Te (at 4000 nm, in the basal plane, 298 K) was studied experimentally, and its refractive index equals 4.929. As measured, Ge (diamond) is found to have a refractive index of 3.95. CdS (film, at 600 nm, substrate at 30 C) was studied experimentally, and its refractive index equals 2.5. Ag (film, at 633 nm) was studied experimentally, and its refractive index equals 0.056. As measured, ZrO2 (film, within transparency range) is found to have a refractive index of 2. As measured, AlAs (at photon energy near the band gap, 300 K) is found to have a refractive index of 3.178. As measured, Bi (at 488 nm) is found to have a refractive index of 1.5. As measured, BaAl2Si3O10(H2O)4 (at 589 nm, edingtonite, greatest principal value) is found to have a refractive index of 1.554. Rb4Ce(SO4)4(H2O)3 (at 589 nm, greatest principal value) was studied experimentally, and its refractive index equals 1.594. SiO2 (amorphous, before nitrogen implantation) was studied experimentally, and its refractive index equals 1.46. As measured, Ba0.67Pb0.33(UO2)2(VO4)2(H2O)5 (francevillite, greatest principal value) is found to have a refractive index of 2.002. NaCl (at 185 nm) was studied experimentally, and its refractive index equals 1.893.